Experimental results

| compound | unit cell, experimental |
|---|---|
| Zn(OH)2 (P-3m1, β (high pressure form), CdI2 type) | a = 3.19 Å, c = 4.71 Å |
| Fe2W (P63/mmc, MgZn2 type (C14)) | a = 4.75 Å, c = 7.72 Å |
| La0.8Ca0.2Cr0.87Co0.1Mn0.03O3 (powder, orthorhombic perovskite) | a = 5.47 Å, b = 7.77 Å, c = 5.52 Å |
| NaZn3(AsO4)(AsO3OH)2 (alluaudite type, 293 K) | a = 12.02 Å, b = 12.38 Å, c = 6.75 Å |
| CaNa2P2O7(H2O)4 (β) | a = 10.38 Å, b = 16.98 Å, c = 5.75 Å |
| Tl0.5Pb0.5Sr2CuO5 (P4/mmm, polycrystal, 1201, superconducting sample, onset 60 K, 850 C, quenched, oxygen nonstoichiometric) | a = 3.74 Å, c = 9.02 Å |
| Sr4NaLiNb10O30 (powder, tetragonal, tetragonal subcell, 298 K) | a = 12.33 Å, c = 3.88 Å |
| NpO2 (Fm-3m, CaF2 type) | a = 5.42 Å |
| Ba2SnS4 (α, monoclinic) | a = 8.48 Å, b = 8.53 Å, c = 12.28 Å |
| Co2B (I4/mcm, C16 (CuAl2 type)) | a = 5.01 Å, c = 4.22 Å |
| CrTiO3 (corundum, 298 K) | a = 5.05 Å, c = 13.63 Å |
| Ru (P63/mmc, hcp) | a = 2.7 Å, c = 4.28 Å |
| Cu1.97S (djurleite) | a = 26.9 Å, b = 15.74 Å, c = 13.56 Å |
| PbAl3(AsO4)(SO4)(OH)6 (hidalgoite) | a = 7.04 Å, c = 16.99 Å |
| W3P (tetragonal) | a = 9.86 Å, c = 4.8 Å |
| NH4Br (CsCl type, phase stable -38 to 138 C) | a = 4.04 Å |
| Cd0.25Hg0.75B4O7 (powder) | a = 8.77 Å, b = 14.15 Å, c = 8.35 Å |
| V0.968O0.032 (Im-3m, bcc, interstitial oxygen at solubility limit) | a = 3.05 Å |
| Rb2NaAl3F12 | a = 12.05 Å, b = 6.98 Å, c = 7.09 Å |
| Nb (Im-3m, bcc, 298 K) | a = 3.3 Å |
| CsEr(SO4)2(H2O)4 | a = 6.47 Å, b = 18.98 Å, c = 8.75 Å |
| ZrSiS (tetragonal) | c = 8.05 Å |
| Fe0.5Al0.5 (powder, bcc, mechanically alloyed, nanocrystalline, approximate value, 298 K) | a = 2.91 Å |
| IrAs2 (arsenopyrite, 298 K) | c = 6.16 Å |
| Sb2OS2 (kermesite, triclinic cell) | a = 11.66 Å, b = 8.24 Å, c = 11.19 Å |
| LaFe11.5Si1.5 (Fm-3c, NaZn13 type) | a = 11.47 Å |
| H0.12WO3 (monoclinic) | a = 3.73 Å, c = 3.72 Å |
| BiOBr (P4/nmm, E0_1 type) | a = 3.93 Å, c = 8.13 Å |
| GdMn2 (Fd-3m, MgCu2 type) | a = 7.73 Å |
| Pd | a = 3.88 Å |
| Tl2PbGeS4 (monoclinic) | c = 10.5 Å |
| Al5C3N (8H) | a = 3.28 Å, c = 21.67 Å |